Reported measurements

Q: What microindentation hardness has been measured for ZrO2 (ceramic, indenter)?
A: 1600 kgf/mm².

Q: What microindentation hardness has been measured for GaAs (load 20 g, extrapolated to crack-free impressions)?
A: 678.8 kgf/mm².

Task: give the experimental result for ZrN (Fm-3m, B1).
Answer: microindentation hardness 1500 kgf/mm²

Task: give the experimental result for VB2 (hexagonal).
Answer: microindentation hardness 2080 kgf/mm²

Q: What microindentation hardness has been measured for WC (P-6m2, Bh type, simple hexagonal, 50 g load)?
A: 2080 kgf/mm².

Task: give the experimental result for NaCl (Fm-3m, (100) face, rock-salt, bulk value).
Answer: microindentation hardness 26 kgf/mm²

Q: What microindentation hardness has been measured for GeSe3 (amorphous)?
A: 175 kgf/mm².

Q: What microindentation hardness has been measured for Si3N4 (ceramic, β, hot isostatically pressed with Y2O3 additions, about 99% dense)?
A: 1458 kgf/mm².

Q: What microindentation hardness has been measured for Ge0.816Si0.184 (polycrystal, as-crystallized at 3600-10000 deg/min, homogeneous grains)?
A: 920 kgf/mm².

Task: give the experimental result for SiC.
Answer: microindentation hardness 3340 kgf/mm²

Task: give the experimental result for GeSe4 (amorphous).
Answer: microindentation hardness 147 kgf/mm²

Q: What microindentation hardness has been measured for CrN (cubic)?
A: 1100 kgf/mm².

Q: What microindentation hardness has been measured for Be2C?
A: 2690 kgf/mm².

Q: What microindentation hardness has been measured for Th2S3 (ceramic, sintered and annealed, 20 g load)?
A: 227 kgf/mm².

Task: give the experimental result for B.
Answer: microindentation hardness 3340 kgf/mm²

Q: What microindentation hardness has been measured for Ge0.903Si0.097 (polycrystal, equilibrium sample, composition converted from wt.%)?
A: 761 kgf/mm².

Task: give the experimental result for ZrO2 (film, 1373 K).
Answer: microindentation hardness 400 kgf/mm²

Task: give the experimental result for CdGeP2 (I-42d, chalcopyrite).
Answer: microindentation hardness 850 kgf/mm²

Q: What microindentation hardness has been measured for NiSi2 (Fm-3m, fluorite)?
A: 1019 kgf/mm².

Task: give the experimental result for C (diamond).
Answer: microindentation hardness 7600 kgf/mm²

Q: What microindentation hardness has been measured for Ca5(PO4)3F (apatite)?
A: 540 kgf/mm².

Q: What microindentation hardness has been measured for TiN?
A: 1994 kgf/mm².

Task: give the experimental result for TaGe2.
Answer: microindentation hardness 1380 kgf/mm²

Task: give the experimental result for TaN (hexagonal).
Answer: microindentation hardness 1000 kgf/mm²

Q: What microindentation hardness has been measured for InAs (load 50 g, extrapolated to crack-free impressions)?
A: 314.3 kgf/mm².

Q: What microindentation hardness has been measured for Sb2Te5Ge2 (298 K)?
A: 65 kgf/mm².

Q: What microindentation hardness has been measured for TiB2 (hexagonal)?
A: 3370 kgf/mm².

Task: give the experimental result for NbC (50 gf load).
Answer: microindentation hardness 2400 kgf/mm²

Q: What microindentation hardness has been measured for VB (Cmcm, Bf, CrB type, approximate, 50 g load)?
A: 2300 kgf/mm².

Task: give the experimental result for TiC (film, deposited at 1080 °C, 298 K).
Answer: microindentation hardness 4110 kgf/mm²

Q: What microindentation hardness has been measured for ThSi2 (load 100 g)?
A: 1120 kgf/mm².

Task: give the experimental result for AgTlSe2.
Answer: microindentation hardness 120 kgf/mm²